| Material | $E_g$ (eV) |
|---|---|
| Ta₃Pb | 0 |
| BTa₂ | 0 |